Measured properties

Researchers measured Gd2Fe14B (tetragonal) and found that its density is 7.9 g/cm³. When (UO2)8O2(OH)12(H2O)12 (schoepite, from X-ray cell) is measured, the density is 4.9 g/cm³.